Laboratory data

Bi2Te3 (film, deposited at 225 C, crystallite size 33 nm) | lab-measured | nanoindentation hardness 5.2 GPa